[experimental] Ca5Si6O17(H2O)10.5 (1.4 nm tobermorite, 298 K): formation enthalpy = -12200 kJ/mol